| composition | density [g/cm³], measured |
|---|---|
| LiF | 2.63 |
| Na2LiAlH6 | 1.405 |
| ZnIn2Se4 (I-4, defect chalcopyrite, 298 K) | 5.36 |
| Na2In2GeS6 (monoclinic, from X-ray cell) | 3.256 |
| CaGaN (tetragonal) | 4.268 |
| ThO2 | 9.9 |
| Mg3Si2O5(OH)4 (antigorite, specific gravity) | 2.57 |
| Ag (printed as specific gravity) | 10.5 |
| SF6 (solid) | 2.51 |
| Yb3S4 | 6.72 |
| SrS2O6(H2O)4 (rhombohedral) | 2.37 |
| Fe2SiO4 (fayalite) | 4.34 |
| EuF3 (293 K) | 6.78 |
| BaK2(CrO4)2 | 3.65 |
| MgB6O10(H2O)5 (Pbca, aksaite) | 1.99 |
| SiO2 (fibrous silica-W (orthorhombic), 293 K) | 1.98 |
| La (α, hexagonal, 293 K) | 6.17 |
| KMnCrF6 (tetragonal) | 3.377 |
| PbSe (cubic) | 8.15 |
| Na6Mg2(SO4)(CO3)4 (Fd-3, tychite, calculated from X-ray cell) | 2.59 |
| Ge3Zn2O8 (ordered spinel) | 5.72 |
| CaMgSi2O6 (diopside, at 1 atm) | 3.275 |
| Sc2(SO4)3 (293 K) | 2.58 |
| Gd2Pb(SiSe4)2 (trigonal, calculated from X-ray cell) | 5.971 |